Experimental results

[measured] Al0.3Ga0.7As (film, delta-doped, 5 s anneals, for Si, 873 to 1273 K): diffusion prefactor D0 = 4e-08 cm²/s
[measured] SiC (P63mc, 6H, probably interstitial diffusion, for Be, 1973 to 2373 K): diffusion prefactor D0 = 0.3 cm²/s
[measured] Pb (chemical diffusion, 0-4 at% Hg, for Hg, 450 to 470 K): diffusion prefactor D0 = 0.35 cm²/s
[measured] InSb (for Hg): diffusion prefactor D0 = 4e-06 cm²/s
[measured] Ti (for Co, 1173 to 1873 K): diffusion prefactor D0 = 0.012 cm²/s
[measured] SiO2 (amorphous, quartz glass, for Fe, 1373 to 1573 K): diffusion prefactor D0 = 8.1e-05 cm²/s
[measured] Co0.597Mn0.206Ni0.195 (polycrystal, for Co, 1333 to 1433 K): diffusion prefactor D0 = 0.05 cm²/s
[measured] Fe (Fm-3m, γ (fcc), for H): diffusion prefactor D0 = 0.015 cm²/s
[measured] KCl (for Ce, 770 to 970 K): diffusion prefactor D0 = 0.0011 cm²/s
[measured] Ni0.639Fe0.361 (for Ni, 1087 to 1473 K): diffusion prefactor D0 = 0.0167 cm²/s
[measured] Hf (β, for C, 2073 to 2373 K): diffusion prefactor D0 = 0.042 cm²/s
[measured] Pd (Fm-3m, fcc, for Pd): diffusion prefactor D0 = 0.205 cm²/s
[measured] U (Im-3m, γ, for Ni, 1053 to 1353 K): diffusion prefactor D0 = 0.00054 cm²/s
[measured] Nb (for Nb, 1973 to 2373 K): diffusion prefactor D0 = 1.3 cm²/s
[measured] Be (polycrystal, for V, 1173 to 1423 K): diffusion prefactor D0 = 29 cm²/s
[measured] Pr (polycrystal, β, for La): diffusion prefactor D0 = 0.018 cm²/s
[measured] Fe (Fm-3m, γ (A1), representative literature value, for Fe): diffusion prefactor D0 = 0.2 cm²/s
[measured] Fe (α, for C): diffusion prefactor D0 = 0.011 cm²/s
[measured] GaAs (for Si): diffusion prefactor D0 = 0.11 cm²/s
[measured] Al0.9673Cu0.0123Zn0.0204 (polycrystal, for Zn, 714 to 872 K): diffusion prefactor D0 = 0.17 cm²/s
[measured] KAlSi3O8 (orthoclase, Or94 composition, 40Ar, for Ar, 773 to 1073 K): diffusion prefactor D0 = 0.014 cm²/s
[measured] Nb (polycrystal, for Co, 1823 to 2303 K): diffusion prefactor D0 = 0.74 cm²/s
[measured] Ge (substitutional, for Cu, 873 to 973 K): diffusion prefactor D0 = 0.04 cm²/s
[measured] CdTe (for Au, 600 to 1000 K): diffusion prefactor D0 = 67 cm²/s